Measured properties

CdS (film, direct; chemical bath, 0.1 mol/L ammonia, disordered sheet structure, UV-vis Tauc plot) by measurement -> optical gap 2.6 eV
Ta2O5 (film, approximate onset of absorption, spectroscopic ellipsometry) by measurement -> optical gap 4.2 eV
ZnO (P63mc, film, wurtzite, highest Ga doping, Burstein-Moss shifted, transmittance, 298 K) by measurement -> optical gap 3.3 eV
Si0.943H0.057 (amorphous, film, a-Si:H, 5.7% H, LPCVD at 420 C, Tauc plot) by measurement -> optical gap 1.6 eV
SnO2 (tetragonal, in the basal plane, 298 K) by measurement -> optical gap 3.5 eV
Zr0.95Y0.05O1.975 (film, direct allowed transition fit; aerosol-assisted CVD film, Tauc plot) by measurement -> optical gap 5.9 eV
Si3N4 (amorphous, film, CVD film 0.4 um thick on sapphire, optical absorption) by measurement -> optical gap 5.6 eV
GeSe (film, laser- or heat-treated Ge-Se or Sn-Se film, (αhν)^1/2 extrapolation, Tauc plot) by measurement -> optical gap 1.4 eV